{"formula": "LiNbO3 (R3c)", "source": "experimental", "piezoelectric coefficient e22 [C/m²]": 2.43}